Reported measurements

Task: give the experimental result for MoS2 (298.15 K).
Answer: heat capacity 63 J/(mol K)

Task: give the experimental result for Sb (mean value, about room temperature to 100 C).
Answer: heat capacity 26 J/(mol K)

Q: What heat capacity has been measured for LiF (Fm-3m, NaCl type, 298 K)?
A: 42 J/(mol K).

Task: give the experimental result for TaN (ε).
Answer: heat capacity 41 J/(mol K)

Task: give the experimental result for Fe2O3 (298 K).
Answer: heat capacity 105 J/(mol K)

Task: give the experimental result for AgNO3 (298 K).
Answer: heat capacity 93 J/(mol K)

Q: What heat capacity has been measured for AlN?
A: 34 J/(mol K).

Task: give the experimental result for RbI (Fm-3m, rock salt, 298 K).
Answer: heat capacity 52 J/(mol K)

Task: give the experimental result for Li (273 K).
Answer: heat capacity 24 J/(mol K)

Q: What heat capacity has been measured for BN (turbostratic)?
A: 22 J/(mol K).

Task: give the experimental result for Ru (mean over the temperature range, 273 to 373 K).
Answer: heat capacity 26 J/(mol K)

Q: What heat capacity has been measured for MgTi2O5 (298 K)?
A: 147 J/(mol K).